Laboratory data

compound & method & standard entropy [J/(mol K)] \\
\hline
ZnSO4(H2O)7 (298 K) & experiment & 386.6 \\
Na2SO3(H2O)7 & experiment & 444 \\
GeTe (trigonal, 298 K) & experiment & 88.9 \\
Co3O4 (298 K) & experiment & 114.3 \\
K2O (298 K) & experiment & 96.3 \\
NiWO4 (298 K) & experiment & 118 \\
WO2Cl2 & experiment & 200.83 \\
Ca(OH)2 (P-3m1, portlandite, 298.15 K) & experiment & 83.4 \\
CaO & experiment & 39.75 \\
La2(SO4)3 & experiment & 319 \\
MgTi2O5 (298 K) & experiment & 135.5 \\
MnBr2 (hexagonal) & experiment & 138 \\
SrMoO4 (298 K) & experiment & 128.9 \\
LaI3 (298 K) & experiment & 214.22 \\
CaAl2Si2O8 (hexagonal anorthite) & experiment & 214.8 \\
KBO2 (hexagonal, 298 K) & experiment & 80 \\
MoCl4 (α, 298.15 K) & experiment & 159 \\
CoF2 (298.15 K) & experiment & 82.026 \\
MgCl2(H2O)6 (bischofite, 298.15 K) & experiment & 366 \\
NaF (298 K) & experiment & 51.21 \\
P (solid made of P4 molecules, 298 K) & experiment & 41.1 \\
NbB2 (298 K) & experiment & 37.7 \\
CoO (298 K) & experiment & 53.03 \\
MoS2 (hexagonal, 298 K) & experiment & 62.6 \\
K (298 K) & experiment & 64.35 \\
BaMoO4 (precipitated) & experiment & 142 \\
AlCl3(H2O)6 (298 K) & experiment & 318 \\
TiO2 (I41/amd, anatase, 298.15 K) & experiment & 50 \\
WC (α) & experiment & 34 \\
Cr23C6 (cubic, 298 K) & experiment & 612.1 \\
FeS (α, iron-rich pyrrhotite) & experiment & 60.3 \\
MgFe2O4 (magnesioferrite, 298.15 K) & experiment & 121.8 \\